Reported measurements

| compound | defect level below the conduction band [eV], measured |
|---|---|
| Si (acceptor, V2O(-/0), alpha-irradiated n-type, annealed at 250 C, for divacancy-oxygen complex) | 0.454 |
| Si (neutron-irradiated n-type, electron trap, tentative assignment, for vacancy-phosphorus pair (E-center)) | 0.42 |
| Si (acceptor, for FeB pair) | 0.29 |
| GaP (F-43m, zincblende, recombination centre, Cd on Ga site, O on P site, for Cd-O complex) | 0.4 |